Experimental results

According to lab measurements, KNO3 (at 589 nm, nitre, greatest principal value) has a refractive index of 1.5052.
In the laboratory, ZnS (at 600 nm, uniaxial crystal, in the basal plane) shows a refractive index of 2.363.
According to lab measurements, ZnSe (at 10600 nm, cubic (-43m)) has a refractive index of 2.39.
In the laboratory, TiO2 (film, visible) shows a refractive index of 2.3.
According to lab measurements, NaH2PO4(H2O)1 (at 671 nm, middle principal value) has a refractive index of 1.4821.
According to lab measurements, Si3N4 (amorphous, film, at 827 nm, at about 1.5 eV) has a refractive index of 1.97.
In the laboratory, PbSO4 (at 589 nm, greatest principal value) shows a refractive index of 1.8947.
According to lab measurements, ZnS (F-43m, at 589 nm, zincblende, natural crystal, about 0.2% FeS) has a refractive index of 2.369.